Reported measurements

By experiment, one obtains for AlB12 (ceramic, hot pressed, 1-2% porosity, minor secondary phases) a Young's modulus of 393 GPa. By experiment, one obtains for Al2O3 (rod) a Young's modulus of 400 GPa. By experiment, one obtains for Al4Cu9 a Young's modulus of 150 GPa. By experiment, one obtains for Zn (film, electrodeposited) a Young's modulus of 96 GPa. By experiment, one obtains for NiTi (austenite, approximate value) a Young's modulus of 83 GPa. Measurements on B (fibre) yield a Young's modulus of 379 GPa. By experiment, one obtains for SiC (F-43m, zincblende) a Young's modulus of 330 GPa. Measurements on Cu (maximum over directions, along [111]) yield a Young's modulus of 192 GPa.